In the laboratory, MnO (298 K) shows an elastic constant C11 of 223 GPa.
According to lab measurements, NaCl (Fm-3m, halite) has an elastic constant C11 of 48.7 GPa.
According to lab measurements, CdSe has an elastic constant C11 of 74.1 GPa.
According to lab measurements, AlN (P63mc, wurtzite) has an elastic constant C11 of 419 GPa.
In the laboratory, MgO (Fm-3m, periclase, zero-pressure intercept of linear fit to 4.4 GPa, 298 K) shows an elastic constant C11 of 296.8 GPa.
According to lab measurements, Si (Fd-3m, diamond, lightly doped, 300 K) has an elastic constant C11 of 165.6 GPa.
According to lab measurements, CoO (298 K) has an elastic constant C11 of 261.7 GPa.
According to lab measurements, LiNbO3 (constant electric field) has an elastic constant C11 of 203 GPa.
According to lab measurements, KCl (298 K) has an elastic constant C11 of 40.9 GPa.
According to lab measurements, LiF (Fm-3m, rock-salt, 293 K) has an elastic constant C11 of 111 GPa.
According to lab measurements, Ni (low reliability, 300 K) has an elastic constant C11 of 250.8 GPa.
According to lab measurements, CaWO4 (I41/a, scheelite, 298 K) has an elastic constant C11 of 141 GPa.
According to lab measurements, KCl (extrapolated to 0 K, 0 K) has an elastic constant C11 of 48.3 GPa.
According to lab measurements, Yb has an elastic constant C11 of 18.6 GPa.
In the laboratory, La3Ga5SiO14 (P321, langasite) shows an elastic constant C11 of 189.1 GPa.
According to lab measurements, TeO2 has an elastic constant C11 of 55.7 GPa.
In the laboratory, GaP (F-43m, zinc blende, 300 K) shows an elastic constant C11 of 140.5 GPa.
According to lab measurements, CdTe (F-43m, zincblende) has an elastic constant C11 of 53 GPa.
According to lab measurements, Mg1.84Fe0.15SiO4 (olivine) has an elastic constant C11 of 319 GPa.
In the laboratory, SrO (Fm-3m, NaCl type, adiabatic, 298 K) shows an elastic constant C11 of 173 GPa.
According to lab measurements, NH4H2AsO4 (tetragonal, 298 K) has an elastic constant C11 of 67.47 GPa.
According to lab measurements, KAlSi3O8 (microcline, treated as monoclinic, 298 K) has an elastic constant C11 of 67 GPa.
In the laboratory, KF (298 K) shows an elastic constant C11 of 64.85 GPa.
According to lab measurements, KCl (308 K) has an elastic constant C11 of 41 GPa.
In the laboratory, Zn shows an elastic constant C11 of 177 GPa.
According to lab measurements, Al5SiO9.5 (mullite, 298 K) has an elastic constant C11 of 280 GPa.
According to lab measurements, InAs (77 K) has an elastic constant C11 of 89.55 GPa.
In the laboratory, KCl0.832Br0.168 (298 K) shows an elastic constant C11 of 39.25 GPa.
According to lab measurements, La3Ga5.5Ta0.5O14 (langatate) has an elastic constant C11 of 188.52 GPa.
According to lab measurements, Li (298 K) has an elastic constant C11 of 13.5 GPa.
According to lab measurements, Al (adiabatic, 148 K) has an elastic constant C11 of 112.57 GPa.
In the laboratory, Cd (P63/mmc, hcp, 298 K) shows an elastic constant C11 of 113.8 GPa.